{"formula": "Mn (heat of sublimation at 298 K, 298 K)", "source": "measured", "cohesive energy [eV per atom]": 3.02}